ScSi is a metal, with no forbidden gap. ScAu is a metal ($E_g$ = 0 eV).